Measured properties

formula & method & unit cell \\
\hline
HoAuSn (P63/mmc, powder, CaIn2 type) & experiment & a = 4.62 Å, c = 7.35 Å \\
TiN (cubic) & experiment & a = 4.25 Å \\
Dy1.2Fe4Si9.8 (1013 K) & experiment & a = 3.992 Å, c = 15.412 Å \\
YS & experiment & a = 5.49 Å \\